By experiment, one obtains for InN (P63mc, wurtzite, E1, 300 K) a zone-centre LO phonon of 596 cm⁻¹.
Measurements on BaF2 (Fm-3m, fluorite, 100 K) yield a zone-centre LO phonon of 333 cm⁻¹.
By experiment, one obtains for MgO (Fm-3m, B1 (rock-salt), approximate) a zone-centre LO phonon of 720 cm⁻¹.
By experiment, one obtains for GaSb (F-43m, sphalerite, 298 K) a zone-centre LO phonon of 233 cm⁻¹.